NbBe12 is a metal, with no band gap.

For Be5Os, the band gap is zero.